{"formula": "MoO3 (3d5/2, referenced to Au 4f7/2 = 83.8 eV, for Mo)", "source": "experimental", "core-level binding energy [eV]": 232.5}
{"formula": "Yb2O3 (4p1/2, for Yb)", "source": "experimental", "core-level binding energy [eV]": 399}
{"formula": "LaAsO4 (3d3/2 main line, relative to vacuum, for La)", "source": "experimental", "core-level binding energy [eV]": 859.9}
{"formula": "Au (polycrystal, 4f, for Au)", "source": "experimental", "core-level binding energy [eV]": 84}
{"formula": "Cu (2p3/2, for Cu)", "source": "experimental", "core-level binding energy [eV]": 932.3}
{"formula": "CaO (2p3/2, for Ca)", "source": "experimental", "core-level binding energy [eV]": 346.5}
{"formula": "Sr2TiO4 (layered perovskite, O 1s, lattice oxygen, O2-treated at 1073 K, for O, 298 K)", "source": "experimental", "core-level binding energy [eV]": 529}
{"formula": "SiC (powder, C 1s, powder treated at pH 3.5, for C)", "source": "experimental", "core-level binding energy [eV]": 282.9}